| composition | refractive index, measured |
|---|---|
| NH4Cr(SO4)2(H2O)12 (at 656 nm, alum, 280 to 287 K) | 1.4812 |
| LiNbO3 (at 633 nm, ferroelectric, trigonal, along c) | 2.202 |
| CsBr (infrared optical material) | 1.66 |
| Ca2Al2O5(H2O)8 (at 589 nm, along c) | 1.506 |
| Zn3AgInS5 (at 532 nm, along c, 298 K) | 2.5 |
| KNbO3 (at 1500 nm, orthorhombic, greatest principal value, 295 K) | 2.2341 |
| Mn2O3 | 2.35 |
| PbSO4 (at 656.3 nm, anglesite, C line, middle principal value, 293 K) | 1.875 |
| Al2Be3Si6O18 (P6/mcc, at 589 nm, beryl, in the basal plane) | 1.568 |
| Na3MnPO4CO3 (at 589 nm, greatest principal value) | 1.585 |
| Na6Mg2(CO3)4SO4 (at 589 nm) | 1.51 |
| SrTiO3 (at 589 nm) | 2.41 |